Values from experiment

Experiment gives InSb a zone-centre TO phonon of 185 cm⁻¹.
Experiment gives Ge (cubic, degenerate TO and LO, 298 K) a zone-centre TO phonon of 301 cm⁻¹.
Experiments find that NH4Br (Pm-3m, CsCl type (phase II), approximate; disordered NH4 orientations) has a zone-centre TO phonon of 144 cm⁻¹.
Experiment gives CoO (rock-salt) a zone-centre TO phonon of 347 cm⁻¹.
Experiment gives KI (Fm-3m, NaCl type) a zone-centre TO phonon of 102 cm⁻¹.